{"formula": "(Pb4O1.5(OH)2.5)2Cu5(S2O3)4(S2O2OH)2(H2O)5 (hayelasdiite)", "source": "lab-measured", "unit cell": "a = 7.521 Å, b = 14.934 Å, c = 17.989 Å"}
{"formula": "PbSO4 (anglesite)", "source": "lab-measured", "unit cell": "a = 8.45 Å, b = 5.38 Å, c = 6.93 Å"}
{"formula": "Dy (α', oC4, phase stable below -187 C)", "source": "lab-measured", "unit cell": "a = 3.595 Å, b = 6.184 Å, c = 5.678 Å"}
{"formula": "ThFe3 (R-3m, PuNi3 type)", "source": "lab-measured", "unit cell": "a = 5.22 Å, c = 24.96 Å"}
{"formula": "Ce2NiB10 (298 K)", "source": "lab-measured", "unit cell": "a = 5.654 Å, b = 11.258 Å, c = 4.196 Å"}
{"formula": "NdFe4Al8 (I4/mmm, ThMn12 type)", "source": "lab-measured", "unit cell": "a = 8.78 Å, c = 5.04 Å"}
{"formula": "Ba2FeMoO6 (polycrystal, double perovskite)", "source": "lab-measured", "unit cell": "a = 8.073 Å"}
{"formula": "CaMg3Y8O16", "source": "lab-measured", "unit cell": "a = 6.516 Å, b = 10.62 Å, c = 5.866 Å"}
{"formula": "MnRh (Pm-3m, β, CsCl type)", "source": "lab-measured", "unit cell": "a = 3.044 Å"}
{"formula": "La0.1Li0.1NaBa1.8Nb5O15 (orthorhombic tungsten bronze, 298 K)", "source": "lab-measured", "unit cell": "c = 7.853 Å"}
{"formula": "KAlSi3O8 (microcline)", "source": "lab-measured", "unit cell": "a = 8.57 Å, b = 12.98 Å, c = 7.22 Å"}
{"formula": "Cu2ZnSnS4 (I-42m, powder, kesterite)", "source": "lab-measured", "unit cell": "a = 5.427 Å, c = 10.848 Å"}
{"formula": "NaAl11O17 (P63/mmc, β-alumina)", "source": "lab-measured", "unit cell": "a = 5.584 Å, c = 22.45 Å"}
{"formula": "Zr (hcp)", "source": "lab-measured", "unit cell": "a = 3.23 Å"}
{"formula": "Nb74.7Sn25.3 (Pm-3n, polycrystal, β-W structure (A15), hot-pressed and annealed; nominal composition inferred from lattice parameter, 298 K)", "source": "lab-measured", "unit cell": "a = 5.291 Å"}
{"formula": "Yb2PbS4 (orthorhombic, short axis b)", "source": "lab-measured", "unit cell": "a = 11.899 Å, b = 3.901 Å, c = 14.127 Å"}
{"formula": "HgBa2CuO4 (tetragonal, unspecified oxygen excess)", "source": "lab-measured", "unit cell": "c = 9.509 Å"}
{"formula": "ReCr2O6 (P42/mnm, trirutile)", "source": "lab-measured", "unit cell": "a = 4.542 Å, c = 8.917 Å"}
{"formula": "SO2Cl2", "source": "lab-measured", "unit cell": "a = 15.452 Å, b = 10.336 Å, c = 5.422 Å"}
{"formula": "LiV2O5 (δ)", "source": "lab-measured", "unit cell": "a = 11.24 Å, b = 3.6 Å, c = 9.91 Å"}
{"formula": "TaSe2 (octahedral coordination)", "source": "lab-measured", "unit cell": "c = 6.272 Å"}
{"formula": "WC (Fm-3m, β, B1 (rock-salt), spark-prepared under oil)", "source": "lab-measured", "unit cell": "a = 4.25 Å"}
{"formula": "Li2VSe2 (1T, 4 K)", "source": "lab-measured", "unit cell": "a = 3.99 Å, c = 6.43 Å"}
{"formula": "In2Bi (powder, hexagonal, disordered AlB2 (C32) type)", "source": "lab-measured", "unit cell": "a = 5.498 Å"}